Measured properties

Experiments find that GeCl4 has a heat of fusion of 7.5 kJ/mol.

Experiment gives Al (Fm-3m, fcc) a heat of fusion of 11 kJ/mol.

Experiment gives NH3 (P213, cubic, D0_1) a heat of fusion of 5.7 kJ/mol.

Experiments find that Rb (internal energy change at 1 bar) has a heat of fusion of 2.1 kJ/mol.

Experiment gives Cu2S a heat of fusion of 9.6 kJ/mol.

Experiments find that Cr has a heat of fusion of 21 kJ/mol.

Experiment gives Ge a heat of fusion of 38 kJ/mol.

Experiments find that Na has a heat of fusion of 2.5 kJ/mol.